The valence and conduction bands of CdYb2S4 are separated by 2.5 eV.

Consider SrS, which has a band gap of 4.1 eV.